Researchers measured Si (interstitial Au, for Au) and found that its activation energy of diffusion is 0.39 eV.
Researchers measured Ti (Im-3m, β, below about 1200 C, for Ni) and found that its activation energy of diffusion is 1.4 eV.
When NaCl (intrinsic, high-temperature range, for Na) is measured, the activation energy of diffusion is 1.8 eV.
Researchers measured Kr (solid, for Kr) and found that its activation energy of diffusion is 0.23 eV.
Researchers measured Mg1.8Fe0.2SiO4 (olivine, along IW oxygen buffer, for Cr, along c) and found that its activation energy of diffusion is 3.1 eV.
Researchers measured Mn2O3 (powder, α, volume diffusion, ground nanocrystalline powder, for O, 623 to 973 K) and found that its activation energy of diffusion is 1.2 eV.
Researchers measured CoO (in air, pO2 = 0.21 atm, undoped, for O) and found that its activation energy of diffusion is 4.1 eV.
When Ni (fcc, dilute limit, for T) is measured, the activation energy of diffusion is 0.4 eV.
When CuI (β and α, above 370 C, one fit across both phases, for I) is measured, the activation energy of diffusion is 1.5 eV.
When Fe (Im-3m, α, for C, 203 to 673 K) is measured, the activation energy of diffusion is 0.87 eV.
When CoSi2 (bulk (lattice) diffusion, approximate, for B) is measured, the activation energy of diffusion is 2.1 eV.
Researchers measured Nb (average of experimental values, interstitial solute, for N) and found that its activation energy of diffusion is 1.5 eV.